compound & method & density [g/cm³] \\
\hline
Te (P3121) & experiment & 6.3 \\
PbSO3 (P21/m, scotlandite) & experiment & 6.4 \\